The forbidden gap of Cd₄SiS₆ is 2.75 eV.

CdIn₂Se₄ (α) is known to have a forbidden gap of 1.51 eV.